YNiGe3 is a metal, with no gap. NiOOH (E_g = 1.75 eV) is a semiconductor.